Reported measurements

Measurements on Zn4Si2O7(OH)2(H2O) (at 589 nm, hemimorphite (calamine), middle principal value, 298 K) yield a refractive index of 1.617.